Ru (hcp) by measurement -> work function 4.7 eV
Ni (effective Richardson-Dushman value, from emission slope) by measurement -> work function 5 eV